Q: What band gap has been measured for KCl (approximate value)?
A: 8.5 eV.

Q: What band gap has been measured for ZnSnSb2 (I-42d, chalcopyrite, 298 K)?
A: 0.4 eV.

Q: What band gap has been measured for Bi2AlNbO7?
A: 2.86 eV.

Q: What band gap has been measured for SiC (P63mc, 4H, 298 K)?
A: 3.25 eV.

Task: give the experimental result for Pb9Sb8S21 (semseyite).
Answer: band gap 1.5 eV

Q: What band gap has been measured for In0.56Al0.44P (at direct-indirect crossover)?
A: 2.33 eV.

Q: What band gap has been measured for MoTe2?
A: 0.9 eV.

Q: What band gap has been measured for Si (indirect, bulk, 298 K)?
A: 1.12 eV.

Task: give the experimental result for GaN (P63mc, wurtzite, direct).
Answer: band gap 3.51 eV

Q: What band gap has been measured for Hg3In2Te6 (100 K)?
A: 0.78 eV.

Q: What band gap has been measured for Si (0 K value from fit of gap against temperature, 0 K)?
A: 1.17 eV.

Task: give the experimental result for Se (amorphous, mobility gap).
Answer: band gap 2.22 eV

Q: What band gap has been measured for SiC (β, indirect, 0 K)?
A: 2.39 eV.

Task: give the experimental result for ZnS (P63mc, wurtzite).
Answer: band gap 3.92 eV

Q: What band gap has been measured for HfS2 (P-3m1, C6, thermal gap, from data above 500 K)?
A: 2.1 eV.

Task: give the experimental result for CaTiO3.
Answer: band gap 3.49 eV

Q: What band gap has been measured for Be0.6Zn0.4O (P63mc, film, wurtzite)?
A: 5.01 eV.

Q: What band gap has been measured for Cu2O (direct, p-type)?
A: 2.0 eV.

Task: give the experimental result for CdS (hexagonal, direct, A valence band).
Answer: band gap 2.4 eV

Q: What band gap has been measured for K10Zn4Ge4S17 (cubic)?
A: 3.34 eV.

Q: What band gap has been measured for PbSb2S4 (zinkenite, F5_6 orthorhombic, photoconductivity spectra, 77 K)?
A: 1.38 eV.

Task: give the experimental result for MgO (direct, from optical data).
Answer: band gap 7.7 eV

Task: give the experimental result for CdTe (bulk, approximate).
Answer: band gap 1.45 eV

Q: What band gap has been measured for LiCl (minimum gap)?
A: 9.4 eV.